Experimental results

According to lab measurements, NaBr (Fm-3m, NaCl structure) has a band gap of 7.5 eV. In the laboratory, GaN (F-43m, film, zincblende, direct, grown on Si, 298 K) shows a band gap of 3.2 eV. According to lab measurements, TiO2 (P42/mnm, rutile, approximate value) has a band gap of 3.0 eV. According to lab measurements, WSe2 (monolayer, 2H, monolayer on epitaxial graphene, quasiparticle gap, scanning tunnelling spectroscopy, 298 K) has a band gap of 1.9 eV. According to lab measurements, Bi2Se3 (R-3m) has a band gap of 0.3 eV. According to lab measurements, (Cs6I0.6Cl0.4)2Cs5(Ga15Ge9Se48) has a band gap of 2.8 eV. In the laboratory, ZnS (F-43m, sphalerite) shows a band gap of 3.7 eV. In the laboratory, Cd3Pb2(SeO3)4I2(H2O) (monoclinic) shows a band gap of 3.4 eV. According to lab measurements, GaN (hexagonal, 300 K) has a band gap of 3.2 eV. According to lab measurements, Cu2O (Pn-3m, cuprite) has a band gap of 2.1 eV. In the laboratory, GaInP2 (CuPt-ordered, approximate, spontaneously ordered sample, 298 K) shows a band gap of 1.8 eV. According to lab measurements, InAs (F-43m, zincblende, 0 K) has a band gap of 0.4 eV. In the laboratory, CrSi2 (thermal gap, Hall effect vs temperature) shows a band gap of 0.3 eV. In the laboratory, Zr0.8Y0.2O1.9 (cubic, approximate value, yttria-stabilized zirconia) shows a band gap of 5.1 eV. In the laboratory, GaAs (direct (Γ), extrapolated to 0 K, 0 K) shows a band gap of 1.5 eV. In the laboratory, In0.32Ga0.68P (direct) shows a band gap of 2.1 eV.